Experimental results

CaAlB3O7 (at 589 nm, johachidolite, least principal value) by measurement -> refractive index 1.7